Laboratory data

Task: give the experimental result for Ir (273 to 373 K).
Answer: linear thermal expansion coefficient 6.63 10⁻⁶/K

Q: What linear thermal expansion coefficient has been measured for Tb (hcp)?
A: 10.3 10⁻⁶/K.

Task: give the experimental result for Al6Si2O13 (mullite, discontinuous crystalline fibre, 3 um diameter).
Answer: linear thermal expansion coefficient 5.1 10⁻⁶/K

Q: What linear thermal expansion coefficient has been measured for Ir0.748Os0.252 (polycrystal, 933 K)?
A: 6.74 10⁻⁶/K.